Measured properties

Cu2GeTe3 (with excess Ge, 300 K) was studied experimentally, and its thermal conductivity equals 0.13 W/(cm K).
Zn (purity at least 99.9%, 1 K) was studied experimentally, and its thermal conductivity equals 19 W/(cm K).
Si (high-purity, 100 K) was studied experimentally, and its thermal conductivity equals 8.8 W/(cm K).